Values from experiment

SiC (P63mc, 6H, donor, for V) by measurement -> defect level above the valence band 1.5 eV
Si (acceptor, for B) by measurement -> defect level above the valence band 0.046 eV
Si (double donor, substitutional, for Ni) by measurement -> defect level above the valence band 0.12 eV
SiC (film, boron-related D center, not the shallow boron acceptor, epitaxial layer, for B) by measurement -> defect level above the valence band 0.55 eV
Si (donor, metastable configuration, for Fe-Al pair) by measurement -> defect level above the valence band 0.13 eV
Si (acceptor, deep, for Zn) by measurement -> defect level above the valence band 0.32 eV
Si (donor or acceptor nature not identified, for Co) by measurement -> defect level above the valence band 0.44 eV
GaAs (double donor, As on Ga site, upper level, from surface Fermi-level pinning, for As antisite) by measurement -> defect level above the valence band 0.75 eV
GaN (film, acceptor, MBE-grown, for Mg) by measurement -> defect level above the valence band 0.16 eV
Si (donor, interstitial W, for W) by measurement -> defect level above the valence band 0.4 eV
Si (acceptor, for Zn, 300 K) by measurement -> defect level above the valence band 0.55 eV
Si (p-type, electron-irradiated, for carbon interstitial) by measurement -> defect level above the valence band 0.28 eV
GaN (Ga-vacancy-related trap, for Ga vacancy) by measurement -> defect level above the valence band 1.8 eV
GaAs (double donor, midgap donor level, for As antisite on Ga) by measurement -> defect level above the valence band 0.75 eV
Ge (acceptor, first hole, for Cu) by measurement -> defect level above the valence band 0.04 eV
Si (acceptor, substitutional, doped from melt, for In) by measurement -> defect level above the valence band 0.16 eV
Si (single donor, +/0 transition, for vacancy) by measurement -> defect level above the valence band 0.03 eV
CdTe (acceptor, Cl on Te site, Cl-doped, for Cd vacancy-Cl complex (A center)) by measurement -> defect level above the valence band 0.12 eV
SiC (P63mc, 6H, acceptor, for Al, 88 K) by measurement -> defect level above the valence band 0.28 eV
Ge (acceptor, for Au, 300 K) by measurement -> defect level above the valence band 0.63 eV
SiC (4H, (+/0) transition, at thermally oxidized (0001)/SiO2 interface, approximate, for carbon dangling bond) by measurement -> defect level above the valence band 0.6 eV
Si (for V-Au pair) by measurement -> defect level above the valence band 0.42 eV
Si (interstitial Fe, for Fe) by measurement -> defect level above the valence band 0.38 eV
Si (double donor, interstitial, for Ta) by measurement -> defect level above the valence band 0.24 eV